compound	bond length (lab-measured) [Å]
AgCl (NaCl type, for Ag-Cl)	2.77
Xe (solid, for Xe-Xe)	4.42
Fe2SiO4 (Pnma, α (olivine), average metal-oxygen distance, for Fe-O)	2.169
CaSnSi3O9(H2O)2 (Pnna, stokesite, mean over irregular CaO6 octahedron, for Ca-O)	2.376